Values from experiment

In the laboratory, KNbO3 (orthorhombic perovskite, polar axis c, 295 K) shows a piezoelectric coefficient e32 of -1.1 C/m².